Values from experiment

By experiment, one obtains for Na0.84Ca0.16Al1.16Si2.84O8 (plagioclase, displacement along [100], along [001]) a transverse speed of sound of 3.2 km/s.
Measurements on LiNbO3 (propagation along x, polarised perpendicular to x, about 31 deg to y, along a) yield a transverse speed of sound of 4.8 km/s.